Laboratory data

Measurements on SiO2 (quartz, along a) yield a static permittivity of 4.52.
By experiment, one obtains for ZnSnP2 (sphalerite) a static permittivity of 10.8.
Measurements on BeO (ceramic, 99.5% beryllia, microwave radome material) yield a static permittivity of 6.6.
Measurements on SiO2 (α-quartz, constant stress (free), in the basal plane, 293 K) yield a static permittivity of 4.514.
By experiment, one obtains for BaTiO3 (tetragonal, constant stress, engineered neutral domains, domain size 100 um, along [111], 298 K) a static permittivity of 1984.
Measurements on ZnSe (cubic, constant stress) yield a static permittivity of 9.25.
By experiment, one obtains for Ca0.6Nd0.4Ti0.6Al0.4O3 (ceramic, microwave frequency) a static permittivity of 37.2.
Measurements on Bi0.3995Na0.3995Ba0.051Sr0.15Ti0.85Al0.075Ta0.075O3 (ceramic, 298 K) yield a static permittivity of 1460.
Measurements on Al2O3 (bulk value at 1 kHz, 298 K) yield a static permittivity of 10.
Measurements on Al2O3 (ceramic, 99.5% purity, 300 K) yield a static permittivity of 9.8.
By experiment, one obtains for AlPO4 (clamped (constant strain), along c) a static permittivity of 4.48.
Measurements on Li2MgTi0.7(Mg0.3333Nb0.6667)0.3O4 (ceramic, at microwave frequency) yield a static permittivity of 16.19.
Measurements on RbI yield a static permittivity of 4.94.
Measurements on Ba3(Zr0.09Ni0.125Zn0.845Ta1.94)O9 (ceramic, perovskite, microwave frequency) yield a static permittivity of 29.3.
Measurements on Ta2O5 (amorphous) yield a static permittivity of 25.
Measurements on (Pb(Zn0.3333Nb0.6667)O3)0.92(PbTiO3)0.08 (free (constant stress), poled along pseudocubic [001], along a) yield a static permittivity of 2900.
By experiment, one obtains for NH4H2AsO4 (along c, 220 K) a static permittivity of 12.
By experiment, one obtains for Sr7Ce2Ti10O31 (ceramic, microwave frequency) a static permittivity of 157.
By experiment, one obtains for InP (at photon energy equal to exciton binding energy) a static permittivity of 12.35.
By experiment, one obtains for InP (cubic, -43m) a static permittivity of 12.6.
Measurements on CaBi4Ti3.975W0.025O15 (at 1 kHz) yield a static permittivity of 158.
By experiment, one obtains for C60 (solid C60 (fullerite)) a static permittivity of 4.7.
By experiment, one obtains for NH4Cl (solid) a static permittivity of 6.96.
Measurements on Li0.4825Co0.035Fe2.4825O4 (ceramic, spinel, at 15 MHz, sintered at 900 C) yield a static permittivity of 13.6.